Experimental results

As measured, DyNiGe2 (Cmcm, CeNiSi2 type, for Dy) is found to have an effective paramagnetic moment of 10.96 μB. As measured, Yb2O3 (for Yb, 298 K) is found to have an effective paramagnetic moment of 4.5 μB.